Laboratory data

As measured, BaI2 is found to have a heat of fusion of 26.4 kJ/mol. Dy was studied experimentally, and its heat of fusion equals 10.782 kJ/mol. Se (monoclinic, metastable phase, at 413 K) was studied experimentally, and its heat of fusion equals 3.24 kJ/mol. WO3 (β) was studied experimentally, and its heat of fusion equals 73.43 kJ/mol. As measured, Bi2Te3 (R-3m, maximum-melting composition, slightly Bi-rich) is found to have a heat of fusion of 121 kJ/mol. Al was studied experimentally, and its heat of fusion equals 10 kJ/mol. As measured, NO (solid) is found to have a heat of fusion of 2.3 kJ/mol. In (I4/mmm, tetragonal, In type) was studied experimentally, and its heat of fusion equals 3.283 kJ/mol. CaAl4O7 was studied experimentally, and its heat of fusion equals 200 kJ/mol. OsF6 was studied experimentally, and its heat of fusion equals 7.5 kJ/mol. As measured, NiCl2 is found to have a heat of fusion of 71.2 kJ/mol. As measured, UO2Cl2 is found to have a heat of fusion of 44.1 kJ/mol. N2 (solid) was studied experimentally, and its heat of fusion equals 0.72 kJ/mol. SbCl3 was studied experimentally, and its heat of fusion equals 12.7 kJ/mol. UO2 (Fm-3m, fluorite) was studied experimentally, and its heat of fusion equals 70 kJ/mol. As measured, CaMgSi2O6 (diopside) is found to have a heat of fusion of 142.6 kJ/mol. As measured, SiCl4 is found to have a heat of fusion of 7.66 kJ/mol. FeS was studied experimentally, and its heat of fusion equals 31.464 kJ/mol. KAlSi3O8 (sanidine, metastable congruent melting at 1473 K) was studied experimentally, and its heat of fusion equals 56 kJ/mol. As measured, LiCl (cubic) is found to have a heat of fusion of 19.54 kJ/mol. As measured, H2SO4(H2O) is found to have a heat of fusion of 19.41 kJ/mol. As measured, B2O3 (723 K) is found to have a heat of fusion of 23.01 kJ/mol. TaCl5 (monoclinic) was studied experimentally, and its heat of fusion equals 35.1 kJ/mol. As measured, P4S10 is found to have a heat of fusion of 41.1 kJ/mol. As measured, TaBr5 (orthorhombic) is found to have a heat of fusion of 47.3 kJ/mol. As measured, Sn (I41/amd, β (white tin)) is found to have a heat of fusion of 7.06 kJ/mol. As measured, Zn is found to have a heat of fusion of 7.4 kJ/mol. As measured, NH3 (cubic) is found to have a heat of fusion of 5.65 kJ/mol. As measured, NaCN is found to have a heat of fusion of 9 kJ/mol. BaSi2O5 was studied experimentally, and its heat of fusion equals 37.5 kJ/mol. Na2Te was studied experimentally, and its heat of fusion equals 14 kJ/mol. CsI3 was studied experimentally, and its heat of fusion equals 25.1 kJ/mol.